{"formula": "GaAs (with Ga0.51In0.49P, Ga0.51In0.49P's edge is higher)", "source": "experimental", "size of the conduction band offset [eV]": 0.198}
{"formula": "LaAlO3 (amorphous, film, with Si, LaAlO3's edge is higher)", "source": "experimental", "size of the conduction band offset [eV]": 1.8}
{"formula": "Al0.25Ga0.75As (approximate composition, with GaAs)", "source": "experimental", "size of the conduction band offset [eV]": 0.2}
{"formula": "Ga2O3 (amorphous, amorphous Ga2O3 with 6H-SiC, by PVD, with SiC, SiC's edge is higher)", "source": "experimental", "size of the conduction band offset [eV]": 0.89}
{"formula": "Al0.3Ga0.7As (with GaAs, Al0.3Ga0.7As's edge is higher)", "source": "experimental", "size of the conduction band offset [eV]": 0.248}
{"formula": "GaSb (with AlSb)", "source": "experimental", "size of the conduction band offset [eV]": 0.5}
{"formula": "Pb0.927Eu0.073Te (film, multiple quantum well barrier height, with PbTe, Pb0.927Eu0.073Te's edge is higher)", "source": "experimental", "size of the conduction band offset [eV]": 0.17}
{"formula": "LaAlO3 (amorphous, derived from valence band offset with 6.2 eV gap, with Si, LaAlO3's edge is higher)", "source": "experimental", "size of the conduction band offset [eV]": 1.8}
{"formula": "In0.37Ga0.63As (strained InGaAs, with InP)", "source": "experimental", "size of the conduction band offset [eV]": 0.175}